According to lab measurements, K4Ru(CN)5(NO2) (for Ru, 4.2 K) has a quadrupole splitting of 0.28 mm/s.
According to lab measurements, Gd5Ge2Si1.2Sn0.8 (Pnma, powder, orthorhombic Gd5Si4 type, 8(d) sites, 79% area; magnetic splitting not resolved, for Gd, 4.2 K) has a quadrupole splitting of 0.53 mm/s.
According to lab measurements, Co2.9Fe0.1S4 (octahedral Fe3+, for Fe, 298 K) has a quadrupole splitting of 0.25 mm/s.
In the laboratory, FeAs2 (loellingite, for Fe, 293 K) shows a quadrupole splitting of 1.7 mm/s.
In the laboratory, La2Cu0.995Fe0.005O4 (paramagnetic state, above 220 K, for Fe) shows a quadrupole splitting of 1.6 mm/s.
According to lab measurements, MgTiO3 (dilute Fe probe, for Fe, 4.2 K) has a quadrupole splitting of 1.1 mm/s.
In the laboratory, Fe0.918C0.082 (austenite (fcc), 1.88 mass% C, for Fe) shows a quadrupole splitting of 0.64 mm/s.
In the laboratory, Li3.74Ti2.83Fe0.13O7 (Pnma, ramsdellite, octahedral Fe(II), 18% subspectrum; electrochemically lithiated, for Fe) shows a quadrupole splitting of 1.9 mm/s.
According to lab measurements, FeCrO3 (R-3c, polycrystal, corundum, doublet component, for Fe, 300 K) has a quadrupole splitting of 0.36 mm/s.
In the laboratory, SnCo2O4 (Fd-3m, inverse spinel, Sn(IV) on B sites, for Sn) shows a quadrupole splitting of 1 mm/s.
In the laboratory, BaFe10.5Mn1.5O19 (powder, hexaferrite, 4f1 site, magnetic sextet, for Fe, 300 K) shows a quadrupole splitting of 0.17 mm/s.
According to lab measurements, Fe2O3 (α, for Fe, 296 K) has a quadrupole splitting of 0.42 mm/s.
In the laboratory, Mg1.678Fe0.273Mn0.016Ca0.021Ti0.001Cr0.018Si1.982Al0.012O6 (orthopyroxene, Fe2+ at M1 site, for Fe, 300 K) shows a quadrupole splitting of 2.3 mm/s.
According to lab measurements, FeOOH (powder, β, paramagnetic; annealed at 393 K, for Fe, 298 K) has a quadrupole splitting of 0.63 mm/s.
According to lab measurements, Ag3Fe(CN)6 (for Fe, 298 K) has a quadrupole splitting of 0.76 mm/s.
In the laboratory, XeFeF9 (for Fe, 298 K) shows a quadrupole splitting of 0.53 mm/s.